Measured properties

| composition | defect level below the conduction band [eV], measured |
|---|---|
| Si (electron trap, quenched, for Mn) | 0.11 |
| Ga2O3 (film, donor, Si-doped film, for O vacancy) | 1.37 |
| Si (E40' level, for TiH complex) | 0.07 |
| Si (E center, electron trap, for vacancy-As pair) | 0.42 |
| Si (electron trap, quenched, float-zone, for Fe) | 0.35 |
| Si (substitutional double donor, second ionization (+/2+), for Te) | 0.41 |
| GaP (donor on Ga site, for Si) | 0.082 |
| Si (double donor, D0 to D+, for Te) | 0.19 |
| GaP (donor, P site, for S) | 0.104 |
| GaP (acceptor, substitutional, for Ti) | 0.5 |
| Ge (donor ionization energy, for As) | 0.013 |
| SiC (P63mc, film, 4H, EH6/7 center, n-type, for C vacancy) | 1.55 |
| SrF2 (divalent rare-earth ion, photoionization threshold, for Tm, 300 K) | 2.1 |
| GaP (electron trap, nearest-neighbour Zn-O pair, for Zn-O complex) | 0.3 |
| Si (1 MeV electron irradiated, for vacancy-oxygen pair) | 0.18 |
| GaAs (electron trap EL2, for As antisite) | 0.86 |